{"formula": "CuInSe2 (film, 1.8e+16 carriers per cm³, Cu-poor, Cu/In = 0.79, electrodeposited, Se-annealed)", "source": "measured", "band gap [eV]": 0.99}
{"formula": "Cs2Hg6S7 (P42nm, tetragonal)", "source": "measured", "band gap [eV]": 1.63}
{"formula": "ZnO (value used in low-temperature photoluminescence analysis)", "source": "measured", "band gap [eV]": 3.44}
{"formula": "BiOCl (indirect)", "source": "measured", "band gap [eV]": 3.2}